Experimental results

| formula | static permittivity, experimental |
|---|---|
| S (at 100 Hz to 1 kHz, along b, 298 K) | 3.95 |
| LiNbO3 (trigonal (3m), low frequency, in the basal plane) | 78 |
| BeO (ceramic, 98% BeO) | 6.3 |
| Bi1.5ZnNb1.5O7 (ceramic, cubic pyrochlore, at 3.5 GHz, 298 K) | 140 |